SnI4 (effective value at I site, from 129I recoil-free fraction, for I) | lab-measured | Debye temperature 85 K
Pb (fcc, bulk metal, resistivity, 8 to 293 K) | lab-measured | Debye temperature 85 K
Mo (natural isotopic composition, calorimetric) | lab-measured | Debye temperature 460 K
NbC0.83 (Fm-3m, B1 (NaCl type), calorimetric) | lab-measured | Debye temperature 521 K
MgAl5.2O8.8 (Fd-3m, spinel, elastic, 298 K) | lab-measured | Debye temperature 887 K
Co (limit T to 0 K, calorimetric) | lab-measured | Debye temperature 460 K
Ti0.8Nb0.2 (calorimetric) | lab-measured | Debye temperature 228 K
Nd (at T about half the Debye temperature, calorimetric) | lab-measured | Debye temperature 150 K
CdTe (zero temperature limit, calorimetric) | lab-measured | Debye temperature 160 K
Nb (bcc, calorimetric, 298 K) | lab-measured | Debye temperature 260 K
C (graphite, from specific heat at T near half the Debye temperature, calorimetric) | lab-measured | Debye temperature 760 K
Ni (calorimetric) | lab-measured | Debye temperature 400 K
ZnTe (F-43m, zinc blende, elastic) | lab-measured | Debye temperature 225 K
Zn50Mg42Y8 (icosahedral quasicrystal (Bergman-type), calorimetric) | lab-measured | Debye temperature 326 K
Be (resistivity) | lab-measured | Debye temperature 1240 K
TlBr (Pm-3m, CsCl type, Hill average of single-crystal constants, elastic, 300 K) | lab-measured | Debye temperature 114.5 K